Measured properties

formula	unit cell (experimental)
H2Ca4Mg(AsO4)4(H2O)12 (picropharmacolite)	c = 6.74 Å
GaHo (CrB type)	a = 4.281 Å, b = 10.805 Å, c = 4.042 Å
Na2Al2Si3O10 (metanatrolite, dehydrated natrolite, 598 K)	a = 16.22 Å, b = 17.03 Å, c = 6.44 Å
NaFe3(OH)6(SO4)2 (R-3m, natrojarosite)	a = 7.335 Å, c = 16.747 Å
FeAl2(PO4)2(OH)2 (scorzalite)	a = 7.25 Å, b = 7.301 Å, c = 7.155 Å
SrBi2Ta2O9 (powder, layered perovskite, A2_1am setting)	b = 5.527 Å, c = 25.031 Å
Ti5S8 (R-3m, 12-layer rhombohedral)	a = 3.418 Å, c = 34.36 Å
Mg (hcp)	a = 3.209 Å, c = 5.209 Å